Values from experiment

| composition | heat capacity [J/(mol K)], lab-measured |
|---|---|
| KCl (298.15 K) | 51 |
| Al (Fm-3m, fcc, 298 K) | 24 |
| CaF2 (fluorite, 273 K) | 67 |
| Pb (mean over 0 to 100 C, 273 to 373 K) | 26 |
| CeO2 (300 K) | 67 |
| FeO (298 K) | 50 |
| MnTiO3 (298 K) | 100 |
| Be (mean Cp over the temperature range, 293 to 373 K) | 18 |